Reported measurements

NaB3O5(H2O)2 (ameghinite) was studied experimentally, and its unit cell equals a = 18.454 Å, b = 9.895 Å, c = 6.322 Å.

As measured, (NH4)3CrF6 (J2_1 or related) is found to have a unit cell of a = 9.03 Å.